[lab-measured] BaNiS2 (P4/nmm, tetragonal, directly measured density): density = 4.9 g/cm³
[lab-measured] Ca(OH)2 (powder): density = 2.2 g/cm³
[lab-measured] (NPCl2)6 (293 K): density = 2 g/cm³
[lab-measured] SrTiO3 (cubic, specific gravity): density = 5.1 g/cm³
[lab-measured] Si3N4 (whiskers): density = 3.2 g/cm³
[lab-measured] YPO4 (I41/amd, xenotime, X-ray density): density = 4.3 g/cm³
[lab-measured] Pb7Sb8S19 (heteromorphite, monoclinic): density = 5.7 g/cm³
[lab-measured] CaSr0.5W0.5O3 (perovskite, from unit-cell volume): density = 5.6 g/cm³
[lab-measured] CsClO4 (cubic, above 498 K): density = 3 g/cm³
[lab-measured] Ti40Zr25Be30Cr5 (amorphous, bulk metallic glass): density = 4.9 g/cm³
[lab-measured] B2O3 (amorphous): density = 1.8 g/cm³
[lab-measured] SiO2 (film, CVD from Si(OC2H5)4 at 700 C): density = 2.2 g/cm³
[lab-measured] Co2SiO4 (Imma, β, wadsleyite type, X-ray density): density = 5 g/cm³
[lab-measured] Ti2S3 (hexagonal): density = 3.5 g/cm³
[lab-measured] KAlSiO4 (kaliophilite): density = 2.6 g/cm³
[lab-measured] AlPO4(H2O)2 (variscite): density = 2.6 g/cm³
[lab-measured] (NH4)2CrO4 (printed as specific gravity): density = 1.9 g/cm³
[lab-measured] Gd2O2S (Tb-doped phosphor): density = 7.3 g/cm³
[lab-measured] CuCl2 (C2/m, tolbachite): density = 3.4 g/cm³
[lab-measured] PtAs2 (Pa-3, pyrite): density = 11 g/cm³
[lab-measured] Ca5(PO4)3OH (P63/m, hydroxyapatite, from X-ray cell): density = 3.2 g/cm³
[lab-measured] Pd0.953Ru0.047: density = 12 g/cm³
[lab-measured] Rb4Ge4Se10 (calculated from X-ray cell): density = 4 g/cm³
[lab-measured] BaBe2Si2O7 (barylite, orthorhombic): density = 4.1 g/cm³